composition, source, spin-orbit splitting of the valence band [meV]
"C (Fd-3m, diamond, from splitting of boron-bound exciton lines)", lab-measured, 11
"CdSe (P63mc, wurtzite, 80 K)", lab-measured, 416
"CdSe (P63mc, wurtzite)", lab-measured, 418
"SiC (P63mc, 4H)", lab-measured, 6.8
"SiC (P63mc, 6H)", lab-measured, 7
"AlN (P63mc, wurtzite)", lab-measured, 20
"CdS (P63mc, wurtzite)", lab-measured, 67
"ZnO (P63mc, wurtzite, from quasi-cubic model; sign disputed)", lab-measured, 16
"GaN (P63mc, film, wurtzite, from exciton resonance energies, cubic approximation)", lab-measured, 15